Laboratory data

## ZrF4(H2O) (I-42d)
Experimental results
density: 3.5 g/cm³

## NpO2F2 (rhombohedral)
Experimental results
density: 6.41 g/cm³

## BaSO4 (barite, approximate specific gravity of mineral, 298 K)
Experimental results
density: 4.5 g/cm³

## Bi2MoO6 (γ, koechlinite)
Experimental results
density: 8.26 g/cm³

## Mn7Zn4(AsO4)2(SiO4)2(OH)8 (natural mineral, slightly Mg- and Fe-bearing)
Experimental results
density: 4.17 g/cm³

## K2Cr2O7 (α, triclinic)
Experimental results
density: 2.69 g/cm³

## Ni (fibre or wire)
Experimental results
density: 8.9 g/cm³

## CoAs3 (skutterudite)
Experimental results
density: 6.5 g/cm³

## Ca2Al2Si3O10(OH)2 (Pmna, prehnite)
Experimental results
density: 2.9 g/cm³

## Th (β, bcc, 1723 K)
Experimental results
density: 11.1 g/cm³

## K4Co(CN)6
Experimental results
density: 2.04 g/cm³

## Ca2B6O9(OH)4(H2O)5 (meyerhofferite)
Experimental results
density: 2.12 g/cm³

## Fe0.945O (Fm-3m, wustite, NaCl type)
Experimental results
density: 5.728 g/cm³

## CaF2 (fluorite, given as specific gravity)
Experimental results
density: 3.2 g/cm³

## Sb (approximate mean of several sources)
Experimental results
density: 6.76 g/cm³

## BeNaPO4 (P21/c, beryllonite)
Experimental results
density: 2.845 g/cm³

## P (denser of two forms listed)
Experimental results
density: 2.34 g/cm³

## ZnS (P63mc, wurtzite, specific gravity of mineral)
Experimental results
density: 4.09 g/cm³

## Mg2CO3(OH)2(H2O)3 (artinite)
Experimental results
density: 2.03 g/cm³

## Se (red monoclinic)
Experimental results
density: 4.39 g/cm³

## YPO4(H2O)2 (weinschenkite)
Experimental results
density: 3.17 g/cm³

## Li2Se
Experimental results
density: 2.83 g/cm³

## Rb2Fe(SO4)2(H2O)6
Experimental results
density: 2.516 g/cm³

## PbTe (Fm-3m, rock-salt)
Experimental results
density: 8.22 g/cm³